Task: give the experimental result for KClO3 (mean over range, 195 to 294 K).
Answer: volume thermal expansion coefficient 220 10⁻⁶/K

Task: give the experimental result for K2CrO4 (Pnma, orthorhombic, 273 to 373 K).
Answer: volume thermal expansion coefficient 113.4 10⁻⁶/K

Q: What volume thermal expansion coefficient has been measured for Y2(WO4)3 (Pbcn, orthorhombic, 473 to 1073 K)?
A: -22 10⁻⁶/K.

Task: give the experimental result for Mg1.5Fe0.5Si2O6 (Pbca, orthopyroxene, mean from room temperature).
Answer: volume thermal expansion coefficient 36.1 10⁻⁶/K